Experimental results

When Cu3In5Se9 (photoconductivity maximum, 77 K) is measured, the band gap is 1.18 eV. Researchers measured SnSe (Bridgman-grown) and found that its band gap is 0.9 eV.